By experiment, one obtains for Ta (773 K) a density of 16.472 g/cm³.
By experiment, one obtains for SiC (α, whisker) a density of 3.18 g/cm³.
By experiment, one obtains for PbFe4O7 (P312, plumboferrite) a density of 6.55 g/cm³.
By experiment, one obtains for Sn (I41/amd, tetragonal, from unit cell) a density of 7.329 g/cm³.
Measurements on Ho (α, hcp, 293 K) yield a density of 8.8 g/cm³.
By experiment, one obtains for Bi (initial density of shock-compression sample) a density of 9.79 g/cm³.
Measurements on UO2(NO3)2(H2O)6 (Cmcm) yield a density of 2.807 g/cm³.
By experiment, one obtains for C (Fd-3m, ceramic, diamond, sintered) a density of 3.5 g/cm³.
Measurements on NaAl3(PO4)2(OH)4 (P21/c, brazilianite, calculated from cell) yield a density of 3.025 g/cm³.
Measurements on NaK2InSb2 (calculated from X-ray cell) yield a density of 3.784 g/cm³.
By experiment, one obtains for KCl (898 K) a density of 1.8317 g/cm³.
By experiment, one obtains for NaAlSi3O8 (Na-feldspar) a density of 2.62 g/cm³.